Experimental results

composition	optical gap (experimental) [eV]
MnTe (P63/mmc, NiAs type, bulk, p-d transition)	1.3
WO3 (mesoporous sample, from (αhν)^1/2 plot, UV-vis diffuse reflectance)	2.6
Bi12O15Cl6 (powder, direct, Tauc plot, UV-vis diffuse reflectance)	2.4
CuInSe2 (film, two-stage selenized, Cu:In:Se = 24.8:24.9:50.3, 78 K)	1.0
BaTiO3 (tetragonal, indirect, square-root absorption extrapolation, includes phonon energy, optical transmission, along c, 298 K)	3.1
Cu2O (film, passive film, mobility gap)	1.9
Ge30Se70 (amorphous, bulk glass)	2.2
Al2S3 (300 K)	4.1
As40S10Se50 (amorphous)	1.9
ZnO (film, Tauc-Lorentz gap, films deposited at 100 and 200 °C, or at RT then annealed at 500-800 °C, spectroscopic ellipsometry)	3.2
CdS (film, spray pyrolysis at 400 °C, vacuum annealed)	2.5
CuGe2P3 (powder, diffuse reflection)	0.9
NaBiO3 (diffuse reflectance)	2.6
CdGa2S4 (I-4, film, defect chalcopyrite, direct, optical absorption)	3.5
CuInSe2 (I-42d, film, chalcopyrite, direct, fundamental transition, p-type, slightly Cu-poor (Cu/In 0.94), photoacoustic spectroscopy, 298 K)	1.0
La0.05Co0.05Na0.95Nb0.95O3 (Pbcm, powder, orthorhombic Pbcm, direct, nominal composition, UV-visible absorption)	2.6